Values from experiment

According to lab measurements, Bi2Te3 (300 K) has an electron mobility of 310 cm²/(V s).
According to lab measurements, GaAs (film, 5.5e+14 carriers per cm³, n-type, nominally undoped epitaxial layer, 77 K) has an electron mobility of 78100 cm²/(V s).
In the laboratory, InN (film, 1.4e+17 carriers per cm³, 6.4 um thick epilayer) shows an electron mobility of 3560 cm²/(V s).
In the laboratory, GaN (film, 5.4e+14 carriers per cm³, n-type, unintentionally doped, Hall, 77 K) shows an electron mobility of 6010 cm²/(V s).
In the laboratory, In2O3 (Ia-3, film, 1.1e+21 carriers per cm³, bixbyite, doped with 15 wt% SnO2, polycrystalline, sputtered at 200 C) shows an electron mobility of 40 cm²/(V s).
According to lab measurements, Ga2O3 (β, highest reported, Hall, 298 K) has an electron mobility of 184 cm²/(V s).
According to lab measurements, ZnO (P63mc, wurtzite, approximate, Hall, 298 K) has an electron mobility of 200 cm²/(V s).
According to lab measurements, BaO has an electron mobility of 3 cm²/(V s).
According to lab measurements, Bi2Te3 (maximum reported value, 298 K) has an electron mobility of 1140 cm²/(V s).
According to lab measurements, GaAs (5e+16 carriers per cm³, undoped, Bridgman, 300 K) has an electron mobility of 3800 cm²/(V s).
In the laboratory, SiC (P63mc, 4H, along c, 298 K) shows an electron mobility of 800 cm²/(V s).
In the laboratory, Si (film, 1e+17 carriers per cm³, Sb-doped, n-type, approximate value, Hall, 300 K) shows an electron mobility of 650 cm²/(V s).